Experimental results

NiSO4 (I, to NiSO4 II, read from phase diagram, 1023 K) by measurement -> transition pressure 10 kbar
Am (to low-symmetry phase, not the first transition under pressure) by measurement -> transition pressure 111 kbar